compound, source, resistivity [μΩ cm]
Al (373 K), lab-measured, 3.9
"Au0.153Pd0.847 (polycrystal, 293 K)", lab-measured, 19.53
"Tb (polycrystal, residual resistivity subtracted, 150 K)", lab-measured, 64
"Hf (ideal, residual resistivity subtracted, 80 K)", lab-measured, 5.4
Li (bcc), lab-measured, 8.5
W2B (tetragonal), lab-measured, 21.43
Ni (bulk), lab-measured, 7.04
"Zn (hexagonal, mean over crystal directions, 273 K)", lab-measured, 5.45
"ReO2 (β, orthorhombic, 300 K)", lab-measured, 100
"Mo (printed as electrical conductivity, 293 K)", lab-measured, 5
ZrB2 (1300 K), lab-measured, 32
"TiSi2 (film, approximate, thin film)", lab-measured, 15
"Pb (conductivity, approximate, 293 K)", lab-measured, 20
Yb (298 K), lab-measured, 28
W (2100 K), lab-measured, 59
Mo, lab-measured, 5.16